By experiment, one obtains for In (77 K) a resistivity of 1.7 μΩ cm.
Measurements on Au (fcc, 293 K) yield a resistivity of 2.2 μΩ cm.
Measurements on V3Ge (298 K) yield a resistivity of 89 μΩ cm.
By experiment, one obtains for Mg (in the basal plane, 298 K) a resistivity of 4.2 μΩ cm.
By experiment, one obtains for Au (given as conductivity, 298 K) a resistivity of 2.4 μΩ cm.
Measurements on TiSi2 (ε, 293 K) yield a resistivity of 18 μΩ cm.
By experiment, one obtains for Ag (conductivity, zero frequency, 298 K) a resistivity of 1.6 μΩ cm.
By experiment, one obtains for Cu0.2562Au0.7438 (293 K) a resistivity of 11 μΩ cm.
Measurements on Pu (fcc, 673 K) yield a resistivity of 102 μΩ cm.
Measurements on Cu (solid at melting point, 99.95% Cu, 1357.7 K) yield a resistivity of 10 μΩ cm.
By experiment, one obtains for Au0.99Ti0.01 (1 at.% impurity dissolved in Au) a resistivity of 15 μΩ cm.
By experiment, one obtains for Ag (120 K) a resistivity of 0.54 μΩ cm.
Measurements on Mg (residual resistivity subtracted, 100 K) yield a resistivity of 0.89 μΩ cm.
By experiment, one obtains for Cu0.5275Pd0.4725 (300 K) a resistivity of 36 μΩ cm.
By experiment, one obtains for La0.7Sr0.3MnO3 (approximate, 300 K) a resistivity of 1000 μΩ cm.
By experiment, one obtains for Fe0.65Co0.35 (Im-3m, bcc (A2), approximate) a resistivity of 8 μΩ cm.